Laboratory data

Experiment gives TiO2 (I41/amd, at 589 nm, anatase, single value) a refractive index of 2.52.
Experiment gives PbCu(SO4)(OH)2 (at 589 nm, linarite, monoclinic, middle principal value) a refractive index of 1.838.
Experiment gives CsHo(SO4)2(H2O)4 (P21/c, at 435 nm, greatest principal value) a refractive index of 1.564.
Experiments find that Li3PO4 (at 589 nm, greatest principal value) has a refractive index of 1.562.
Experiment gives Na6(CO3)(SO4)2 (at 589 nm, burkeite, natural mineral, least principal value) a refractive index of 1.448.
Experiment gives KAlSi3O8 (C2/m, at 589 nm, orthoclase, least principal value) a refractive index of 1.518.
Experiments find that CaCO3 (R-3c, at 656.3 nm, calcite, relative to air, in the basal plane, 291 K) has a refractive index of 1.6544.
Experiments find that ThO2 (film, crystalline sol-gel coating) has a refractive index of 1.93.
Experiments find that Ca5Si6O17(H2O) (at 589 nm, tobermorite, least principal value) has a refractive index of 1.6.
Experiments find that CsFe(SeO4)2(H2O)12 (at 670.8 nm, alum) has a refractive index of 1.5088.
Experiment gives SrCr2O7(H2O)3 (at 589 nm, monoclinic, greatest principal value) a refractive index of 1.812.
Experiments find that Ca2Mg5Si8O22(OH)2 (at 589 nm, tremolite, greatest principal value) has a refractive index of 1.625.
Experiment gives As2Se3 (amorphous, at 10000 nm, 298 K) a refractive index of 2.7775.
Experiments find that Ca2SiO4 (at 589 nm, β, greatest principal value) has a refractive index of 1.736.
Experiment gives KAlSi3O8 (at 589 nm, sanidine, mineral, anisotropic) a refractive index of 1.53.
Experiments find that CsSm(SO4)2(H2O)4 (P21/c, at 665 nm, middle principal value) has a refractive index of 1.542.
Experiment gives Be2SiO4 (at 589 nm, phenacite, along c) a refractive index of 1.67.
Experiments find that Na0.408Ca0.592Al1.592Si2.408O8 (at 589 nm, plagioclase (labradorite), low temperature modification, middle principal value) has a refractive index of 1.5615.
Experiment gives Cr2O3 (film, at 630 nm) a refractive index of 2.1.
Experiments find that K2ZrSi3O9 (P63/m, at 589 nm, wadeite, in the basal plane) has a refractive index of 1.625.
Experiment gives ThSiO4 (tetragonal, single value listed) a refractive index of 1.8.
Experiments find that BeAl2O4 (at 800 nm, alexandrite, Cr3+-doped laser crystal, along c) has a refractive index of 1.7361.
Experiment gives BaCuSi4O10 (P4/ncc, at 589 nm, effenbergerite, along c) a refractive index of 1.593.
Experiments find that Si (at 410 nm) has a refractive index of 5.11.